Values from experiment

- Bi2AlNbO7 (powder, diffuse reflectance): optical gap (measured) 2.9 eV